Experimental results

Q: What refractive index has been measured for RbH2PO4 (at 1064.2 nm, along c, 298 K)?
A: 1.5.

Q: What refractive index has been measured for MgF2 (at 4000 nm, in the basal plane, 298 K)?
A: 1.3.